YBa2Cu3O7 (self-diffusion, oxygen content 7-delta, summary of bulk sample results, for O, in the basal plane) by measurement -> activation energy of diffusion 1.2 eV
W (bcc, self-diffusion, for W) by measurement -> activation energy of diffusion 5.45 eV
Pt (for Pt) by measurement -> activation energy of diffusion 2.9574 eV
NaCl (approximate, tracer diffusion into essentially pure crystals, for Zn) by measurement -> activation energy of diffusion 1 eV
Ti0.85Fe0.15 (beta, for Fe, 1198 to 1473 K) by measurement -> activation energy of diffusion 2.5195 eV
Cu2O (self-diffusion, at fixed oxygen pressure, for O) by measurement -> activation energy of diffusion 1.5 eV
Zr (α, for H, 473 to 973 K) by measurement -> activation energy of diffusion 0.41065 eV
Sn (I41/amd, white tin, for Ag, along c) by measurement -> activation energy of diffusion 0.536 eV
Mg17Al12 (interdiffusion, for Al) by measurement -> activation energy of diffusion 1.2174 eV
SiO2 (amorphous, fused silica, water diffusion, per molecule, for H2O) by measurement -> activation energy of diffusion 0.79 eV
La0.8Sr0.2Ga0.8Mg0.2O2.8 (perovskite, for O) by measurement -> activation energy of diffusion 0.63 eV
SiO2 (amorphous, film, dry oxide, high-dose implanted B, for B, 1323 to 1473 K) by measurement -> activation energy of diffusion 5.58 eV
CdS (diffusion of singly ionized Cd interstitials, not tracer self-diffusion, for Cd, 723 to 923 K) by measurement -> activation energy of diffusion 0.6 eV
Ge (interstitial, for Cu, 1023 to 1173 K) by measurement -> activation energy of diffusion 0.18 eV
Al2O3 (polycrystal, thermal diffusion, without irradiation, for D) by measurement -> activation energy of diffusion 2.2 eV
SiO2 (amorphous, film, Ga2O3 source, for Ga) by measurement -> activation energy of diffusion 4.2 eV
ZnS (F-43m, zinc blende, 0.5 atm S2 vapor, for S) by measurement -> activation energy of diffusion 2.2 eV
BaO (vacancy component, for Ba, 603 to 1353 K) by measurement -> activation energy of diffusion 0.3 eV
Na (low-temperature limit, for Na) by measurement -> activation energy of diffusion 0.37 eV
LiNaSO4 (bcc, for Pb) by measurement -> activation energy of diffusion 0.17 eV
SiO2 (amorphous, film, P2O5 vapor, N2, for P) by measurement -> activation energy of diffusion 2.3 eV
Fe (α (bcc), paramagnetic, for Fe) by measurement -> activation energy of diffusion 2.5 eV
Mo (for H, 298 to 403 K) by measurement -> activation energy of diffusion 0.4 eV
NiAl2O4 (for Fe) by measurement -> activation energy of diffusion 3.5 eV
Tl (P63/mmc, hcp, for Ag, along c) by measurement -> activation energy of diffusion 0.488 eV
TiAl (γ, 53-56 at.% Al, derived via Darken-Manning equation, not tracer, for Al) by measurement -> activation energy of diffusion 3.71 eV
Ta (Im-3m, bcc, for O) by measurement -> activation energy of diffusion 1.1231 eV
Si (approximate value, for P) by measurement -> activation energy of diffusion 3.7 eV
KCl (for H2, 453 to 693 K) by measurement -> activation energy of diffusion 0.97 eV
Al (for Al) by measurement -> activation energy of diffusion 1.3983 eV
As2Se3 (amorphous, for Cu, 393 to 453 K) by measurement -> activation energy of diffusion 0.79 eV
Ge (average of several measurements, for Ge, 1003 to 1203 K) by measurement -> activation energy of diffusion 3 eV